Values from experiment

composition	Grüneisen parameter (measured)
CsI (Pm-3m, CsCl type)	1.94